Measured properties

U0.5Th0.5Sb2 by measurement -> magnetic order antiferromagnetic
LaOFeAs (undoped parent compound, iron moments) by measurement -> magnetic order antiferromagnetic
Fe2O3 (canted, weak spontaneous magnetization) by measurement -> magnetic order antiferromagnetic
Ba0.25Sr0.75Fe12O19 (ceramic, M-type hexaferrite) by measurement -> magnetic order ferrimagnetic
FeBe5 (MgCu2 type (C15)) by measurement -> magnetic order ferromagnetic
Sm (bulk, complex antiferromagnetic structure) by measurement -> magnetic order antiferromagnetic
Fe (Fm-3m, γ (fcc), stabilised by Cu) by measurement -> magnetic order antiferromagnetic
CuSO4(H2O)5 by measurement -> magnetic order antiferromagnetic
TlBa2YCu2O7 (1212 structure, three-dimensional order, insulating) by measurement -> magnetic order antiferromagnetic
CsO2 by measurement -> magnetic order antiferromagnetic
Dy (planar ferromagnet below Tc) by measurement -> magnetic order ferromagnetic
Fe3GeTe2 (itinerant, metallic) by measurement -> magnetic order ferromagnetic